composition, source, vacancy formation energy [eV]
Ti, measured, 1.3
"Ag (monovacancy enthalpy, suggested value)", measured, 0.99
Ag (recommended value), measured, 1.1
"Cu (Fm-3m, fcc, labelled unrelaxed)", measured, 1.3
"Th (Fm-3m, fcc)", measured, 1.3
Si (for Si), measured, 3.6
"Ag (fcc, monovacancy, from analysis of self-diffusion data)", measured, 1.1
"GaAs (Gibbs energy, neutral vacancy, As4 vapour reference, extrapolated from Te-doped to undoped, for Ga, 1373 K)", measured, 3.2
FeAl (B2), measured, 0.89
Cu, measured, 1.3
"Al (Fm-3m, fcc)", measured, 0.66
"K (Im-3m, bcc)", measured, 0.34